- K2.15Pb1.70Sb8.15Se15 (monoclinic, calculated from X-ray cell, 298 K): density (measured) 5.683 g/cm³
- PbBi4S7 (cannizzarite (bonchevite)): density (measured) 6.8 g/cm³
- Mg2Si (Fm-3m, CaF2 type): density (measured) 1.988 g/cm³
- CaCuSiO4(H2O) (P21/c, stringhamite, calculated from unit cell): density (measured) 3.359 g/cm³
- Na (Im-3m, bcc, 293 K): density (measured) 0.968 g/cm³
- NiAs2 (rammelsbergite): density (measured) 7.1 g/cm³
- NbN (Fm-3m, NaCl type, theoretical, from lattice constants, 298 K): density (measured) 8.371 g/cm³
- BAsO4 (I-4): density (measured) 3.642 g/cm³
- Ba(UO2)2(PO4)2(H2O)10 (uranocircite): density (measured) 3.5 g/cm³
- NiSbS (ullmannite, specific gravity of mineral): density (measured) 6.65 g/cm³
- Mg2TiO4 (Fd-3m, spinel): density (measured) 3.53 g/cm³
- Nd2S3: density (measured) 5.38 g/cm³